Ag0.438Hg0.562 (D8_2) by measurement -> superconducting temperature 0.64 K
La (crystalline element) by measurement -> superconducting temperature 4.88 K
Bi2Sr2CaCu2O8 (film, zero resistance, annealed at 860 C in oxygen) by measurement -> superconducting temperature 82 K
Tl2Ba2CuO6 (tetragonal) by measurement -> superconducting temperature 85 K